Values from experiment

According to lab measurements, Sr2SiO4 (at 589 nm, middle principal value) has a refractive index of 1.732. In the laboratory, Cu (film, at 589 nm) shows a refractive index of 0.65. According to lab measurements, MnFe2(PO4)2(OH)2(H2O)8 (at 589 nm, pseudolaueite, least principal value) has a refractive index of 1.626. In the laboratory, K2ZrF6 (at 589 nm, middle principal value) shows a refractive index of 1.465.